{"formula": "BaTiO3 (at 546 nm, tetragonal perovskite, in the basal plane)", "source": "measured", "refractive index": 2.44}
{"formula": "As2S3 (amorphous, at 25000 nm)", "source": "measured", "refractive index": 1.79}
{"formula": "TlBr0.42I0.58 (at 10600 nm, CsCl type)", "source": "measured", "refractive index": 2.37}
{"formula": "B (at 450 nm)", "source": "measured", "refractive index": 3.44}
{"formula": "MgF2 (at 589 nm, tetragonal, greatest principal value)", "source": "measured", "refractive index": 1.39}
{"formula": "Ni (at 589 nm)", "source": "measured", "refractive index": 1.74}
{"formula": "GaN (film, at 480 nm)", "source": "measured", "refractive index": 2.41}
{"formula": "SiO2 (amorphous, at 1030 nm, fused silica)", "source": "measured", "refractive index": 1.45}